Reported measurements

[experimental] Cu0.9Al0.1 (fcc): stacking-fault energy = 0.012 J/m²
[experimental] Cu0.805Zn0.195 (α-brass, approximate value; alloy CuZn20, nominal 20 wt% Zn): stacking-fault energy = 0.018 J/m²
[experimental] Ag0.97Sn0.03 (solid solution): stacking-fault energy = 0.015 J/m²
[experimental] SiC (P63mc, 4H): stacking-fault energy = 0.014 J/m²
[experimental] Ag (Fm-3m, fcc): stacking-fault energy = 0.016 J/m²
[experimental] Co0.94Fe0.06 (intrinsic fault, 298 K): stacking-fault energy = 0.012 J/m²
[experimental] Ni (fcc, 298 K): stacking-fault energy = 0.13 J/m²
[experimental] Ni (fcc, intrinsic stacking fault): stacking-fault energy = 0.128 J/m²
[experimental] GaP (F-43m, zincblende): stacking-fault energy = 0.043 J/m²
[experimental] Ag (Fm-3m, fcc, intrinsic): stacking-fault energy = 0.022 J/m²
[experimental] Ge: stacking-fault energy = 0.04 J/m²
[experimental] Ag0.82Mn0.18 (intrinsic fault, 298 K): stacking-fault energy = 0.022 J/m²
[experimental] Cu0.95Al0.05 (fcc): stacking-fault energy = 0.024 J/m²
[experimental] Al2O3 ((11-20) face, climb-dissociated 1/3<11-20> dislocations in 2 degree tilt boundary, bicrystal joined at 1500 C): stacking-fault energy = 0.32 J/m²
[experimental] Cu3Au (disordered, disordered phase): stacking-fault energy = 0.025 J/m²
[experimental] Cu: stacking-fault energy = 0.04 J/m²
[experimental] InN (P63mc, (0001) face, wurtzite, basal-plane fault): stacking-fault energy = 0.041 J/m²
[experimental] CrMnFeCoNi: stacking-fault energy = 0.03 J/m²
[experimental] Al ((111) face, intrinsic fault): stacking-fault energy = 0.135 J/m²
[experimental] NiCoCrFe (powder, fcc): stacking-fault energy = 0.0253 J/m²
[experimental] Pd0.2Ag0.8 (intrinsic fault, 298 K): stacking-fault energy = 0.045 J/m²
[experimental] Cu0.98Ge0.02 (fcc): stacking-fault energy = 0.035 J/m²
[experimental] Au (fcc): stacking-fault energy = 0.038 J/m²
[experimental] Pb (298 K): stacking-fault energy = 0.03 J/m²
[experimental] Cu0.900Al0.100 (4.5 wt% Al): stacking-fault energy = 0.005 J/m²
[experimental] Al (fcc, 298 K): stacking-fault energy = 0.17 J/m²
[experimental] InSb (F-43m, zincblende): stacking-fault energy = 0.038 J/m²
[experimental] Ni (fcc, commercial-purity 200 nickel): stacking-fault energy = 0.128 J/m²
[experimental] Au (intrinsic fault): stacking-fault energy = 0.03 J/m²
[experimental] Ni: stacking-fault energy = 0.125 J/m²
[experimental] Si (interstitial-type oxidation-induced stacking fault, approximate): stacking-fault energy = 0.065 J/m²
[experimental] Au (intrinsic): stacking-fault energy = 0.032 J/m²